The band-gap energy is 3.08 eV for PbGa4S7, 2.17 eV for KInSn2S6, 3.4 eV for KLaGeS4 and 1.5 eV for CuLaPbS3.